Experimental results

Experiment gives Ti3(AsO4)4 a melting point of 900 °C. Experiments find that KNO3 has a melting point of 339 °C. Experiment gives KF a melting point of 847 °C. Experiments find that HfC (cubic face-centered) has a melting point of 3700 °C. Experiment gives MnI2 a melting point of 613 °C. Experiments find that Na2BPO5 has a melting point of 800 °C. Experiment gives Y3Al5O12 (Ce-doped scintillator) a melting point of 1970 °C. Experiment gives Ag2Se (Pm-3m, α, CsCl type) a melting point of 897 °C.